Reported measurements

[experimental] K (standard enthalpy of atomization, not 0 K): cohesive energy = 89.62 kJ/mol